Laboratory data

Experiment gives Ru ((1010) face, for CO) a heat of adsorption of 28 kcal/mol.

Experiment gives Fe ((110) face, low coverage, dissociative adsorption, for H2) a heat of adsorption of 26 kcal/mol.

Experiment gives C (graphite, graphitized carbon black, initial differential heat, approximate, for chloroform) a heat of adsorption of 8.9 kcal/mol.

Experiments find that Mo (film, initial heat, evaporated film, for H2) has a heat of adsorption of 40 kcal/mol.